Experiments find that Cu2O (298 K) has a standard entropy of 93.36 J/(mol K). Experiment gives CdSe (α, 298.15 K) a standard entropy of 84.5 J/(mol K). Experiments find that PbTe (Fm-3m, altaite, 298.15 K) has a standard entropy of 110 J/(mol K). Experiments find that TlIO3 (298 K) has a standard entropy of 177 J/(mol K).